Reported measurements

According to lab measurements, NpBe13 (Fm-3c, polycrystal, NaZn13 type, Curie-Weiss fit above 70 K) has a Curie-Weiss temperature of -42 K.